compound	heat of fusion (measured) [kJ/mol]
Kr (solid)	1.6